| formula | density [g/cm³], measured |
|---|---|
| Bi (solid phase) | 9.8 |
| Ta2Si (given as specific gravity) | 13.54 |
| GeTe (381 K) | 6.179 |
| Pb (annealed, 286 K) | 11.232 |
| SiO2 (high quartz (hexagonal), high-temperature form, stable 573-870 C) | 2.533 |
| Pb (specific gravity relative to water) | 11.34 |
| Na2B10O16(H2O)10 | 1.72 |
| MgPo (P63/mmc, NiAs type, calculated from lattice parameters) | 6.7 |
| Mg2SiO4 (γ, 298 K) | 3.549 |
| LiAlSi4O10 (petalite, specific gravity, natural mineral) | 2.4 |
| Sb (rhombohedral, 293.2 K) | 6.684 |
| CaZrAl9O15(BO3) (painite) | 4 |
| Hg4GeS6 (low-temperature, monoclinic) | 6.9 |
| Au0.572Ag0.378Pt0.05 | 16 |
| CrB2 | 5.1 |
| Na5P3O10(H2O)6 (triclinic) | 2.1 |
| Ni(OH)2 (β) | 3.97 |
| CuEr3.33Pb1.5S7 (monoclinic, calculated from X-ray cell) | 6.44 |
| Sb (hexagonal, printed as specific gravity) | 6.7 |
| N2 (solid, 30 K) | 1.03 |
| Co3(AsO4)2(H2O)8 (erythrite) | 3.18 |
| PbCO3 (Pnma, cerussite, specific gravity relative to water at 4 C) | 6.55 |
| PbO (288 K) | 9.514 |
| Pb0.824Tl0.176 (77 K) | 11.605 |
| Pt0.929Pd0.071 (composition converted from 96/4 mass percent) | 20.8 |
| PuB4 (tetragonal) | 9.36 |
| Co (hexagonal) | 8.83 |
| InN (hexagonal) | 6.89 |
| K2S3O6 | 2.304 |
| Cd (hcp, 293 K) | 8.64 |
| Ni(NH3)6Cl2 | 1.47 |
| Cu (cubic, from specific gravity) | 8.93 |